{"formula": "Rh (face-centered cubic)", "source": "experimental", "work function [eV]": 4.8}
{"formula": "Cu", "source": "experimental", "work function [eV]": 4.8}